Experiments find that W20O59 has a monoclinic angle β of 106.07 °.
Experiment gives Yb2S2O a monoclinic angle β of 99.922 °.
Experiment gives Sr2MgMoO6 (powder, monoclinic double perovskite, oxygen content 6-delta, delta not stated; long axis is b, 298 K) a monoclinic angle β of 89.622 °.
Experiment gives Ca3SiO4Cl2 a monoclinic angle β of 105.4 °.
Experiment gives Na3Au(S2O3)2(H2O)2 (monoclinic) a monoclinic angle β of 98.75 °.
Experiment gives Pu (β) a monoclinic angle β of 92.13 °.
Experiments find that Sn2Pb5Bi4Se13 (monoclinic) has a monoclinic angle β of 98.46 °.
Experiment gives Na8B12O20(OH)4 a monoclinic angle β of 96.02 °.
Experiments find that Ti(PO3)3 (C form) has a monoclinic angle β of 97.91 °.
Experiment gives Tl(PO3)3 (C form) a monoclinic angle β of 97.4 °.
Experiment gives NaPO3 (Kurrol's salt, monoclinic) a monoclinic angle β of 90.8 °.
Experiments find that KNH2 (monoclinic) has a monoclinic angle β of 95.8 °.
Experiment gives NO2ClO4 (solid) a monoclinic angle β of 112.1 °.
Experiment gives LiCoF4 a monoclinic angle β of 114.25 °.
Experiments find that (K0.9Na0.1Rb0.1)2(Al0.6Li0.4)4(Li0.95Al0.05)2(Al1.3Si6.7)O20(OH)0.94F3.06 (lepidolite 2M2) has a monoclinic angle β of 99.583 °.
Experiment gives Mg2UO2(CO3)3(H2O)18 (bayleyite) a monoclinic angle β of 92.9 °.
Experiments find that TlTbTe2 (monoclinic) has a monoclinic angle β of 110 °.
Experiment gives Ti3O5 (α, 298 K) a monoclinic angle β of 91.75 °.
Experiments find that Ti3O5 (λ) has a monoclinic angle β of 90.976 °.
Experiment gives CuFe(SO4)2(OH)(H2O)4 (guildite) a monoclinic angle β of 105.3 °.
Experiments find that CaAl2(Al2Si2O10)(OH)2 (margarite) has a monoclinic angle β of 95.5 °.
Experiment gives Np4O4S3 (monoclinic) a monoclinic angle β of 118 °.
Experiments find that KPrGeSe4 (monoclinic) has a monoclinic angle β of 108.16 °.
Experiment gives Bi6Zn2Ta4O21 (H-BZT, high-temperature β, monoclinic zirconolite type) a monoclinic angle β of 101.32 °.